Reported measurements

Measurements on ZnSb2O6 (P42/mnm, ordoñezite, calculated from X-ray cell) yield a density of 6.73 g/cm³.
Measurements on Zn (298 K) yield a density of 7.04 g/cm³.
By experiment, one obtains for MnO (Fm-3m, rock salt, 298 K) a density of 5.372 g/cm³.
Measurements on MgB6O10(H2O)5 (Pbca, orthorhombic, aksaite, X-ray density) yield a density of 1.972 g/cm³.
By experiment, one obtains for NH4Cl (sal ammoniac, cubic, 298 K) a density of 1.5 g/cm³.
Measurements on Dy (P63/mmc, hcp, 293 K) yield a density of 8.56 g/cm³.
Measurements on Fe2O3 (hematite, average for natural mineral samples) yield a density of 5.18 g/cm³.
Measurements on Mo5Si3 (I4/mcm, tetragonal) yield a density of 8.1 g/cm³.
Measurements on Cu (rounded value, 298 K) yield a density of 8.9 g/cm³.
Measurements on C (graphite, rhombohedral, theoretical density from lattice) yield a density of 2.26 g/cm³.
By experiment, one obtains for Sc (293 K) a density of 2.99 g/cm³.
Measurements on InSb (469 K) yield a density of 5.795 g/cm³.